Measured properties

compound & method & shear modulus [GPa] \\
\hline
Pb5(SiO4)(VO4)2 (hexagonal, Hill average of single-crystal stiffnesses, 298 K) & experiment & 23.4 \\
Fe2O3 (R-3c, hematite) & experiment & 94 \\